Ge10Ir4Lu5
Band gap: 0 eV

Ir2Lu
Band gap: 0 eV